Values from experiment

Measurements on LaNi4.5Al0.5 (P6/mmm, CaCu5 type) yield a unit cell of a = 5.037 Å.

By experiment, one obtains for Mo31.6Co13.1Si11.3 (I-4c2, Mo3CoSi type, nominal Mo3CoSi, mixed site occupancy) a unit cell of a = 12.649 Å, c = 4.889 Å.

By experiment, one obtains for TcO2 (monoclinic, MoO2 type) a unit cell of b = 4.79 Å, c = 5.53 Å.

Measurements on HgN2S(NH3) (orthorhombic) yield a unit cell of a = 5.548 Å, b = 10.158 Å, c = 14.919 Å.

By experiment, one obtains for LiCa2Mn2Si5O14(OH) (lithiomarsturite) a unit cell of a = 7.652 Å, b = 12.119 Å, c = 6.805 Å.

By experiment, one obtains for Fe11S12 (intermediate pyrrhotite 6C, hexagonal) a unit cell of a = 6.89 Å, c = 34.48 Å.

By experiment, one obtains for SnAs (Fm-3m, rock-salt) a unit cell of a = 5.68 Å.

Measurements on ZnZr (Pm-3m, CsCl type) yield a unit cell of a = 3.336 Å.

Measurements on SbSBr (298 K) yield a unit cell of a = 8.26 Å, b = 9.79 Å, c = 3.97 Å.

Measurements on Fe2B (I4/mcm, CuAl2 type) yield a unit cell of a = 5.109 Å, c = 4.249 Å.

Measurements on Sr2(Ta0.88Nb0.12)2O7 (1073 K) yield a unit cell of a = 3.975 Å, b = 27.393 Å, c = 5.739 Å.

By experiment, one obtains for BaRh2 (Fd-3m, MgCu2 type) a unit cell of a = 7.836 Å.

By experiment, one obtains for Cs2LiYbBr6 (P63/mmc, 6L) a unit cell of a = 7.77 Å, c = 19.241 Å.

Measurements on Co2AlZr (Fm-3m, L2_1 (Heusler)) yield a unit cell of a = 6.081 Å.

Measurements on Y2O2Bi (I4/mmm, polycrystal, ThCr2Si2 type, post-oxidized with Y2O3, excess O incorporated) yield a unit cell of a = 3.874 Å, c = 13.262 Å.

Measurements on As14In14Pt72 (P4/mmm, powder, TlAsPd5 type) yield a unit cell of a = 3.997 Å, c = 7.055 Å.

Measurements on Bi2Sr2CuO6 (oxygen content 6±δ) yield a unit cell of a = 5.361 Å, b = 5.37 Å, c = 24.369 Å.

Measurements on CoZnTiO4 (Fd-3m, spinel) yield a unit cell of a = 8.46 Å.

By experiment, one obtains for Ba2In2O5 (brownmillerite, orthorhombic, 298 K) a unit cell of a = 6.08 Å, b = 16.79 Å, c = 5.89 Å.

Measurements on YBa2(Cu0.99Ni0.01)3O6 (tetragonal, oxygen content nominal, d about 1) yield a unit cell of a = 3.878 Å, c = 11.82 Å.

Measurements on Nb3Si (P42/n, powder, Ti3P type) yield a unit cell of a = 10.23 Å, c = 5.189 Å.

By experiment, one obtains for RhP3 (Im-3, skutterudite, 298 K) a unit cell of a = 7.995 Å.

Measurements on Li2FeSiO4 (Pmn21) yield a unit cell of a = 6.27 Å, b = 5.34 Å, c = 4.96 Å.

Measurements on Tb2Fe17C3 yield a unit cell of a = 8.67 Å, c = 12.64 Å.